Laboratory data

U(Pt0.94Pd0.06)3 (approximate, weak antiferromagnetic transition) | lab-measured | Néel temperature 6 K
TbPO4 | lab-measured | Néel temperature 2.2 K
Cr0.992Co0.008 | lab-measured | Néel temperature 290 K
NaFeO2 (α) | lab-measured | Néel temperature 11 K
Tm (P63/mmc, hcp, sinusoidal order) | lab-measured | Néel temperature 56 K
EuNiGe3 (I4mm, polycrystal, BaNiSn3 type) | lab-measured | Néel temperature 15 K
TbAlGe (Cmcm, YAlGe type, upper of two antiferromagnetic transitions) | lab-measured | Néel temperature 38 K
CoO (fcc Co sublattice) | lab-measured | Néel temperature 291 K
SmPdSn (Pnma, TiNiSi type) | lab-measured | Néel temperature 11 K
TbRu4P12 (Im-3, filled skutterudite) | lab-measured | Néel temperature 20 K
CrSBr (6-layer exfoliated flake, not bulk) | lab-measured | Néel temperature 138 K
Fe2O3 (R-3c, hematite (α), weakly ferromagnetic or antiferromagnetic) | lab-measured | Néel temperature 955 K